{"formula": "CaTiO3 (at 589 nm, perovskite)", "source": "experimental", "refractive index": 2.38}
{"formula": "Al2O3 (R-3c, sapphire, lightly Ti3+-doped laser crystal)", "source": "experimental", "refractive index": 1.76}